Table 8. Bandgap of some solids
Material	E_g (eV)
TiNi2Sn	0
BiNi	0
U3Ni3Sb4	0.27
NiWO4	2.97